- GaN (zincblende): unit cell (experimental) a = 4.5 Å
- NaCN (cP12): unit cell (experimental) a = 5.89 Å
- Si (Ia-3, bc8): unit cell (experimental) a = 6.636 Å
- W2C (hexagonal (L'3)): unit cell (experimental) a = 2.98 Å, c = 4.71 Å